| Material | E_g (eV) |
|---|---|
| Ca5Al2Sb6 | 0.5 |
| SbTaO4 | 3.7 |